Experimental results

Ni0.776Cr0.224 (20.4 wt% Cr, 293 to 1273 K) by measurement -> linear thermal expansion coefficient 17.2 10⁻⁶/K
Cr3C2 (orthorhombic, 293 to 1273 K) by measurement -> linear thermal expansion coefficient 11.7 10⁻⁶/K
NpSb (linear region above magnetic ordering) by measurement -> linear thermal expansion coefficient 17 10⁻⁶/K
HfC (1473 K) by measurement -> linear thermal expansion coefficient 7.2 10⁻⁶/K